Laboratory data

compound	diffusion prefactor D0 (measured) [cm²/s]
BaO (component attributed to Ba vacancies, for Ba, 603 to 1353 K)	3e-10
Ti0.95Fe0.05 (beta, for Fe, 1198 to 1473 K)	0.092
NiAl (Pm-3m, B2, for Ni, 1050 to 1500 K)	0.35
Ni0.948Cr0.052 (for C, 773 to 1073 K)	0.5
TiSi2 (for P, 823 to 1073 K)	5.4e-05
Ti (for C)	5.1
Mo (for Ta, 2098 to 2449 K)	0.19
Ag (trace Sb, for Sb)	0.29
Si (Al-implanted float-zone Si, reproduces measured carrier profiles, for Al)	8.9
Cu (for Ti, 973 to 1283 K)	0.69
Tl (Im-3m, bcc, for Au)	0.00052
W (Im-3m, bcc, for W)	43